{"formula": "La1.8Sr0.2CuO4 (nominal O4, calorimetric)", "source": "lab-measured", "Debye temperature [K]": 356}
{"formula": "Nb0.139Mo0.323Ru0.347Rh0.091Pd0.100 (hcp)", "source": "lab-measured", "Debye temperature [K]": 328}
{"formula": "Cs (low temperature limit)", "source": "lab-measured", "Debye temperature [K]": 38}
{"formula": "La (β, low-temperature limit, calorimetric)", "source": "lab-measured", "Debye temperature [K]": 142}
{"formula": "Rb", "source": "lab-measured", "Debye temperature [K]": 56}
{"formula": "SrMoO4 (I41/a, scheelite, elastic)", "source": "lab-measured", "Debye temperature [K]": 252}
{"formula": "Fe (Im-3m, bcc, from Mössbauer effect, at 1 atm)", "source": "lab-measured", "Debye temperature [K]": 410}
{"formula": "Cr (average over temperature range, calorimetric)", "source": "lab-measured", "Debye temperature [K]": 405}
{"formula": "Cd", "source": "lab-measured", "Debye temperature [K]": 209}
{"formula": "Au (elastic)", "source": "lab-measured", "Debye temperature [K]": 162.4}
{"formula": "Ti0.5Nb0.5 (calorimetric)", "source": "lab-measured", "Debye temperature [K]": 236}
{"formula": "Co3B (calorimetric)", "source": "lab-measured", "Debye temperature [K]": 345}
{"formula": "FeSi (P213, epsilon, from Mössbauer f-factor, 300-850 K)", "source": "lab-measured", "Debye temperature [K]": 494}
{"formula": "Fe (α, from data between half the Debye temperature and the Debye temperature, calorimetric)", "source": "lab-measured", "Debye temperature [K]": 400}
{"formula": "Fe (Im-3m, bcc)", "source": "lab-measured", "Debye temperature [K]": 411}
{"formula": "(Mg0.8Fe0.2)2SiO4 (spinel, Debye fit to Cp, 350-700 K, calorimetric)", "source": "lab-measured", "Debye temperature [K]": 944}
{"formula": "As2S3 (amorphous, elastic)", "source": "lab-measured", "Debye temperature [K]": 171}
{"formula": "Ba8Ge43 (three framework vacancies per cell, calorimetric)", "source": "lab-measured", "Debye temperature [K]": 225}
{"formula": "CaF2 (low-temperature limit, calorimetric)", "source": "lab-measured", "Debye temperature [K]": 510}
{"formula": "YB12", "source": "lab-measured", "Debye temperature [K]": 1040}
{"formula": "Te", "source": "lab-measured", "Debye temperature [K]": 153}
{"formula": "HfNi2Sn (Heusler)", "source": "lab-measured", "Debye temperature [K]": 280}
{"formula": "Si (high-temperature limit)", "source": "lab-measured", "Debye temperature [K]": 674}
{"formula": "Ni (from specific heat at very low temperatures, calorimetric)", "source": "lab-measured", "Debye temperature [K]": 440}
{"formula": "Zr (fit at T near theta/2, calorimetric)", "source": "lab-measured", "Debye temperature [K]": 240}
{"formula": "Rh (Fm-3m, fcc, from specific heat between θ/2 and θ, calorimetric)", "source": "lab-measured", "Debye temperature [K]": 350}
{"formula": "KCl (elastic, 800 K)", "source": "lab-measured", "Debye temperature [K]": 196}
{"formula": "Mg2SiO4 (Fd-3m, spinel (γ), mean over 350-700 K, from heat capacity, calorimetric, 350 to 700 K)", "source": "lab-measured", "Debye temperature [K]": 1019}
{"formula": "K (fitted to heat capacity near half the Dulong-Petit value, calorimetric)", "source": "lab-measured", "Debye temperature [K]": 100}
{"formula": "Mo0.9Re0.1 (β (bcc), calorimetric)", "source": "lab-measured", "Debye temperature [K]": 440}
{"formula": "Pd (from the -2 moment of the phonon spectrum (Debye-Waller type))", "source": "lab-measured", "Debye temperature [K]": 257}
{"formula": "Ba (bcc, elastic, 298 K)", "source": "lab-measured", "Debye temperature [K]": 109}